| compound | unit cell, measured |
|---|---|
| Sm6MnGe2S14 (hexagonal) | a = 9.98 Å |
| CaAl2Si4O12(H2O)4 (laumontite, c-unique setting, gamma 111.9 deg) | a = 7.55 Å, b = 14.74 Å, c = 13.07 Å |
| CeCO3F (P-62c, bastnäsite, natural mineral, mixed rare earths) | c = 9.77 Å |
| Ag2Te (high-temperature cubic, 523 K) | a = 6.57 Å |
| Cu2ZnGeS4 (reported as stannite, Cu/Zn disorder likely) | c = 10.51 Å |
| Nd1.4Ba1.6Cu3O7 (ceramic, tetragonal Nd-123, oxygen-annealed, O content nominal) | a = 3.89 Å, c = 11.63 Å |
| NaTbO2 (I41/amd, α-LiFeO2 type) | a = 4.63 Å, c = 10.37 Å |
| Zn3As2 (α, tetragonal) | a = 8.31 Å, c = 11.76 Å |
| Fe3.005O4 (Fd-3m, spinel) | a = 8.4 Å |
| Rb2In2Sb3 (monoclinic) | a = 15.55 Å, b = 7.57 Å, c = 17.36 Å |
| YbBa2Cu4O8 (124) | a = 3.85 Å, b = 3.87 Å, c = 27.23 Å |
| TiO2 (P42/mnm, rutile, 918 K) | a = 4.62 Å, c = 2.98 Å |
| Nd4W3O15 (P42/nmc) | a = 9.92 Å, c = 12.5 Å |
| LiAl5O8 (Fd-3m, spinel, high-temperature form, stable above 1295 C) | a = 7.92 Å |
| Yb3O4 (powder, orthorhombic, CaFe2O4 type, quenched from high pressure synthesis) | a = 9.76 Å, b = 3.33 Å, c = 11.62 Å |
| Na5H2(PO4)(P2O7) | a = 10.86 Å, b = 8.43 Å, c = 7 Å |